Laboratory data

Ce | experimental | Néel temperature -261 °C
Fe2O3 (R-3c, hematite (α), canted antiferromagnet, printed as Curie temperature) | experimental | Néel temperature 675 °C
Cr (99.8% pure Cr) | experimental | Néel temperature 40 °C
FeO(OH) (Pnma, powder, goethite, 0.2 um particles, lowered by small size) | experimental | Néel temperature 92 °C
Er | experimental | Néel temperature -188 °C
NiO (rhombohedrally distorted NaCl type) | experimental | Néel temperature 245 °C
FeOOH (goethite, approximate, parasitic ferromagnetism) | experimental | Néel temperature 120 °C
FeOOH (goethite (α)) | experimental | Néel temperature 120 °C
FeOOH (goethite) | experimental | Néel temperature 150 °C
Dy (helimagnetic ordering) | experimental | Néel temperature -93 °C